Measured properties

TiC (Fm-3m, NaCl structure) by measurement -> elastic constant C44 175 GPa
Se (at ultrasonic frequency, piezoelectric semiconductor with relaxation) by measurement -> elastic constant C44 18.3 GPa
YbAgGe (P-62m, ZrNiAl type, 4.2 K) by measurement -> elastic constant C44 34.4 GPa
ZnS (cubic) by measurement -> elastic constant C44 44.8 GPa
CoSO4(H2O)7 (monoclinic, monoclinic, unique axis along z) by measurement -> elastic constant C44 6 GPa
Nd (dhcp) by measurement -> elastic constant C44 15.03 GPa
Re (adiabatic, 298 K) by measurement -> elastic constant C44 162.5 GPa
K (isothermal, 83 K) by measurement -> elastic constant C44 2.63 GPa